Values from experiment

When NbSn2 (incongruent, peritectic) is measured, the melting point is 840 °C.

When YbPb (congruent) is measured, the melting point is 1120 °C.